Values from experiment

- UPb3 (L1_2 or A1): unit cell (lab-measured) a = 4.79 Å
- Be (Im-3m, β, bcc, high-temperature phase): unit cell (lab-measured) a = 2.551 Å
- Li2SnO3 (β): unit cell (lab-measured) a = 5.289 Å, b = 9.187 Å, c = 10.026 Å
- PdO (P42/mmc, tetragonal, 293 K): unit cell (lab-measured) a = 3.047 Å, c = 5.343 Å
- Pb1.22Bi1.78S3.69Cl0.22Se0.09 (chlorine-bearing galenobismutite, orthorhombic): unit cell (lab-measured) a = 11.856 Å, b = 14.687 Å, c = 4.092 Å
- PbAl3(PO4)2(OH)5(H2O) (plumbogummite): unit cell (lab-measured) a = 7.033 Å
- CdIn2Se4 (tP7 defect sphalerite superstructure): unit cell (lab-measured) a = 5.82 Å, c = 5.82 Å
- MgV2O4 (Fd-3m, magnesiocoulsonite, spinel, natural mineral): unit cell (lab-measured) a = 8.385 Å
- Zn(NO3)2(H2O)6: unit cell (lab-measured) a = 12.372 Å, b = 12.902 Å, c = 6.302 Å
- CoFe2O4: unit cell (lab-measured) a = 8.378 Å
- KNiF3 (perovskite (E2_1), indexed as cubic perovskite type): unit cell (lab-measured) a = 4.013 Å
- WC0.973 (α, hexagonal): unit cell (lab-measured) a = 2.906 Å, c = 2.825 Å
- Mg3BN3 (orthorhombic, high-pressure phase, metastable, quenched from high pressure): unit cell (lab-measured) a = 3.093 Å, b = 3.134 Å, c = 7.7 Å
- Ni2B: unit cell (lab-measured) a = 4.99 Å
- CuSe1.428Te0.615 (bambollaite): unit cell (lab-measured) a = 5.466 Å, c = 5.632 Å
- Sr2CrWO6 (Fm-3m, double perovskite): unit cell (lab-measured) a = 7.832 Å
- Cd2GeO4 (olivine, Pmcn setting): unit cell (lab-measured) a = 6.584 Å, b = 5.211 Å, c = 11.16 Å
- Ta0.8Co2.2 (P63/mmc, C36): unit cell (lab-measured) a = 4.72 Å, c = 15.39 Å
- Tm6MnGe2S14 (P63, hexagonal): unit cell (lab-measured) c = 5.84 Å
- IrGe1.5S1.5 (rhombohedral, hexagonal setting): unit cell (lab-measured) a = 11.727 Å, c = 14.415 Å
- OsTe2 (Pa-3, pyrite): unit cell (lab-measured) a = 6.382 Å
- Lu2Fe17N3: unit cell (lab-measured) a = 8.57 Å, c = 8.48 Å
- Ti5Si4: unit cell (lab-measured) c = 12.171 Å
- Al72Cr16Cu12 (decagonal quasicrystal, period along tenfold axis, rounded, along c): unit cell (lab-measured) c = 36 Å